Measured properties

Experiments find that SiC (ceramic, α, hexagonal, 293 to 1273 K) has a linear thermal expansion coefficient of 4.7 10⁻⁶/K.